Laboratory data

## K0.5Na0.5NbO3 (orthorhombic perovskite, 298 K)
Measured results
static permittivity: 290

## K0.622Na0.378NbO3 (orthorhombic, at 10 kHz, pseudocubic direction, along [001], 298 K)
Measured results
static permittivity: 133

## AlN (ceramic, at 8.5 GHz, hot-pressed, 823 K)
Measured results
static permittivity: 8.48

## LiNbO3 (film, polycrystalline film, RF magnetron sputtered on Si)
Measured results
static permittivity: 28

## Pb0.5Ca0.5Fe0.5Ta0.5O3 (ceramic, cubic perovskite, microwave frequency, 3.8% porosity, sintered at 1250 C)
Measured results
static permittivity: 83.9

## BaTiO3 (film, evaporated, at 1 kHz, 298 K)
Measured results
static permittivity: 200

## AlN (298 K)
Measured results
static permittivity: 10

## NH4H2PO4 (tetragonal -42m, in the basal plane, 298 K)
Measured results
static permittivity: 56

## Ca2HoNbO6 (ceramic, at microwave frequency)
Measured results
static permittivity: 23

## As2S3
Measured results
static permittivity: 9.7

## La0.5Ca0.75Zr0.25Ti0.5O3 (ceramic, at microwave frequency)
Measured results
static permittivity: 26

## Sm(Zn0.5Ti0.5)O3 (ceramic, at 8 GHz)
Measured results
static permittivity: 31

## Ba3ZnTa2O9 (ceramic, microwave frequency)
Measured results
static permittivity: 29.1

## AlN
Measured results
static permittivity: 8.6

## NaCl (Fm-3m, rock-salt, 80 K)
Measured results
static permittivity: 5.57

## GaN
Measured results
static permittivity: 11.1

## SiC (hexagonal)
Measured results
static permittivity: 10.3

## Na0.82Cd0.18NbO3.09 (ceramic, poled, K3 along poling axis, along c, 298 K)
Measured results
static permittivity: 2500

## La(Zn0.5Ti0.5)O3 (ceramic, microwave frequency, sol-gel, sintered at 1350 C)
Measured results
static permittivity: 30

## LiNbO3 (unclamped, Curie temperature 1165 C, in the basal plane)
Measured results
static permittivity: 85.2

## BaTiO3 (ceramic, at 1 MHz, commercial ceramic, 293 K)
Measured results
static permittivity: 1140

## Ge (approximate, lattice part without free carriers, 298 K)
Measured results
static permittivity: 16

## AlN (P63mc, film, wurtzite, c-axis-textured thin film, along c)
Measured results
static permittivity: 11

## Mg0.95Co0.05TiO3 (ceramic, at 7 GHz)
Measured results
static permittivity: 14.3